Measured properties

When BeAl2O4 (chrysoberyl, flux-grown synthetic chrysoberyl) is measured, the density is 3.7 g/cm³.
When NaAl3(PO4)2(OH)4(H2O)2 (wardite, tetragonal, calculated from X-ray cell) is measured, the density is 2.8 g/cm³.
Researchers measured InSb (F-43m, zincblende, solid at the melting point) and found that its density is 5.7 g/cm³.
When Pu5Os3 (I4/mcm, W5Si3 type, X-ray density) is measured, the density is 17 g/cm³.
When CsAu (Pm-3m, CsCl type) is measured, the density is 7.1 g/cm³.
When Ni0.444Fe0.311Co0.245 (Perminvar, nominal 45Ni-30Fe-25Co taken as wt%) is measured, the density is 8.6 g/cm³.
Researchers measured K2Al2O4(H2O)3 (orthorhombic) and found that its density is 2.1 g/cm³.
Researchers measured NaCl and found that its density is 2.2 g/cm³.
Researchers measured HBr(H2O)2 (P21/c, X-ray density, 83 K) and found that its density is 2.2 g/cm³.
Researchers measured Ba2Si3O8 (Eu-doped) and found that its density is 4 g/cm³.
When Bi5Fe3O9(TeO3)(TeO4)2(H2O)9 (yecoraite) is measured, the density is 5.6 g/cm³.
Researchers measured CaAl4Si2O10(OH)2 (C2/c, margarite, calculated from X-ray cell) and found that its density is 3.1 g/cm³.
Researchers measured Th (300 K) and found that its density is 12 g/cm³.
Researchers measured HgS (cinnabar, specific gravity of natural mineral) and found that its density is 8.1 g/cm³.
When Ho2SiO4Se is measured, the density is 7.4 g/cm³.
Researchers measured ZnS (α, 300 K) and found that its density is 4 g/cm³.
Researchers measured PbO2 (Pbcn, α, columbite, X-ray density) and found that its density is 9.8 g/cm³.
When Na3Sc(SO4)3(H2O)5 (P63, hexagonal, directly measured) is measured, the density is 2.1 g/cm³.
When Ca2SiO4 (form II, orthorhombic) is measured, the density is 3.3 g/cm³.
Researchers measured Ni0.7Zn0.3Fe2O4 (Fd-3m, ceramic, spinel, X-ray density, spinel phase in composite sintered at 1200 C) and found that its density is 5.4 g/cm³.
When InN (P63mc, wurtzite) is measured, the density is 6.9 g/cm³.
Researchers measured NiFe2O4 (trevorite, mineral specific gravity) and found that its density is 5.1 g/cm³.
Researchers measured Sr (Fm-3m, FCC, 298 K) and found that its density is 2.6 g/cm³.
Researchers measured TiN (face-centred cubic) and found that its density is 5.4 g/cm³.
Researchers measured Co(H2O)2B2P2O8(OH)2(H2O) (monoclinic, calculated from X-ray cell) and found that its density is 2.5 g/cm³.
Researchers measured AsSbS3 (P21/c, getchellite, X-ray density from cell) and found that its density is 4 g/cm³.
Researchers measured H2O (P63/mmc, ice Ih, 223 K) and found that its density is 0.92 g/cm³.
When KAlSi3O8 (microcline, mean value for mineral) is measured, the density is 2.5 g/cm³.
When CsBa2SnS4Cl (α, monoclinic) is measured, the density is 4.2 g/cm³.
When Sb (listed as specific gravity) is measured, the density is 6.7 g/cm³.
Researchers measured Cu0.706Zn0.294 (70/30 brass) and found that its density is 8.6 g/cm³.
When Ga2PbGeS6 (orthorhombic, calculated from X-ray cell) is measured, the density is 4.3 g/cm³.